formula	heat capacity (experimental) [J/(mol K)]
Be (technically pure, 298 K)	16.85
Mn3O4 (α, 300 K)	148
KCl (298.15 K)	51.5
Zn (mean over temperature range, 293 to 373 K)	25.5
Si (Fd-3m, diamond, mean over 0-100 C, 273 to 373 K)	21.3
Na (293 K)	28.07
Gd (298 K)	37.03
Zn2GeO4 (298.15 K)	131.86